Laboratory data

compound	cohesive energy (lab-measured) [kcal/mol]
Rh (heat of formation of gaseous atoms)	133